Task: give the experimental result for BaZnFe6O11 (R-3m, Y-type hexagonal ferrite, all observed sextets, magnetically ordered state, almost temperature independent, for Fe).
Answer: quadrupole splitting 0.09 mm/s

Q: What quadrupole splitting has been measured for FeSe2 (Pnnm, marcasite, for Fe, 298 K)?
A: 0.58 mm/s.

Task: give the experimental result for FeAl2O4 (Fd-3m, spinel, Fe2+ on B site, for Fe).
Answer: quadrupole splitting 2.8 mm/s

Q: What quadrupole splitting has been measured for CaLaBa(Cu0.97Fe0.03)3O7 (P4/mmm, polycrystal, tetragonal, species G, fresh sample, for Fe, 298 K)?
A: 0.62 mm/s.

Task: give the experimental result for SmFeO3 (Pnma, powder, orthorhombic perovskite, magnetically ordered state, from sextet, for Fe, 77 K).
Answer: quadrupole splitting 0.034 mm/s

Task: give the experimental result for FeSiO3 (P21/c, powder, clinoferrosilite, M1 site, Fe2+, in diamond anvil cell at zero pressure, for Fe, 298 K).
Answer: quadrupole splitting 2.6 mm/s

Q: What quadrupole splitting has been measured for BaFe12O19 (ceramic, 2b trigonal bipyramidal site, for Fe)?
A: 2.3 mm/s.

Task: give the experimental result for Fe(ClO4)2(H2O)6 (for Fe, 100 K).
Answer: quadrupole splitting 3.5 mm/s

Task: give the experimental result for FeN0.105 (Fm-3m, austenite, Fe with one nearest N, none in second shell (ordered-model fit), for Fe).
Answer: quadrupole splitting 0.67 mm/s

Task: give the experimental result for KFe3AlSi3O10(OH)2 (annite, octahedral Fe2+, for Fe, 77 K).
Answer: quadrupole splitting 2.9 mm/s

Q: What quadrupole splitting has been measured for AlFeF5(H2O)7 (for Fe, 195 K)?
A: 3.5 mm/s.

Q: What quadrupole splitting has been measured for FeAs2 (löllingite, for Fe, 298 K)?
A: 1.7 mm/s.

Q: What quadrupole splitting has been measured for CsSnCl3 (for Sn)?
A: 1.2 mm/s.

Q: What quadrupole splitting has been measured for NH4Fe(SO4)2(H2O)12 (for Fe, 165 K)?
A: 0.6 mm/s.

Task: give the experimental result for Zr0.30Cu0.625Fe0.075 (amorphous, for Fe).
Answer: quadrupole splitting 0.47 mm/s

Task: give the experimental result for FeZn10 (P63mc, delta, site C, nominal composition, for Fe, 300 K).
Answer: quadrupole splitting 0.37 mm/s

Q: What quadrupole splitting has been measured for Tl2Ca2Ba2(Cu0.98Fe0.02)3O10 (powder, 2223, tetragonal, doublet 2, 48% area, for Fe, 298 K)?
A: 0.4 mm/s.

Q: What quadrupole splitting has been measured for Lu2Fe14B (4e site, for Fe, 298 K)?
A: 0.32 mm/s.

Q: What quadrupole splitting has been measured for EuBa2Fe0.03Cu2.97O7 (powder, doublet C, gamma ray parallel to aligned c axis, for Fe, 77 K)?
A: 1.1 mm/s.

Q: What quadrupole splitting has been measured for Mg0.914Fe0.076Al1.999O4 (Fd-3m, spinel, Fe2+, larger-splitting doublet; quenched from 1000 C, for Fe, 295 K)?
A: 1.9 mm/s.

Q: What quadrupole splitting has been measured for Be3Al2Si6O18 (P6/mcc, powder, beryl (emerald), dilute Fe3+ impurity at Al site, natural Goiás emerald, for Fe, 298 K)?
A: 0.55 mm/s.

Q: What quadrupole splitting has been measured for Fe3Fe2Si3O12 (Ia-3d, garnet, eightfold Fe2+; quenched from 9.7 GPa, 1100 C, for Fe, 298 K)?
A: 3.5 mm/s.

Task: give the experimental result for CaMg0.8Fe0.2Si2O6 (diopside, Fe2+, natural clinopyroxene, for Fe, 300 K).
Answer: quadrupole splitting 2 mm/s

Q: What quadrupole splitting has been measured for (Mg0.99Fe0.01)3Si2O5(OH)4 (antigorite, octahedral Fe3+, for Fe, 298 K)?
A: 0.7 mm/s.